Experimental results

| composition | thermal conductivity [W/(m K)], experimental |
|---|---|
| C (Fd-3m, diamond, type IIa, representative values, 80 K) | 11700 |
| Si (4e+15 carriers per cm³, p-type, B-doped, 273 K) | 150 |
| Au | 296.4 |
| GaN (hexagonal, approximate) | 170 |
| C (graphite, pyrolytic, in the basal plane, 100 K) | 4971 |
| Al2O3 (ceramic, 99.5% purity, 298 K) | 23 |
| Bi2Se3 (R-3m, tetradymite, 300 K) | 2.4 |
| Si3N4 (P63, β, along [001]) | 180 |